Reported measurements

formula & method & band gap [eV] \\
\hline
Be0.1Al0.9B12 (tetragonal, related to α-AlB12, thermal gap from conductivity above about 800 K, composition approximate, electrical conductivity) & experiment & 2.1 \\
GaAs (300 K) & experiment & 1.4 \\